[lab-measured] InAs (F-43m, 77 K): electron mobility = 82000 cm²/(V s)
[lab-measured] GaAs (film, 6e+18 carriers per cm³, n-type, Se-doped, liquid-phase epitaxial layer, approximate value, 296 K): electron mobility = 2000 cm²/(V s)